formula, source, formation enthalpy [kJ/mol]
"CdI2 (P-3m1, CdI2 type)", measured, -204
LiBr (298 K), measured, -351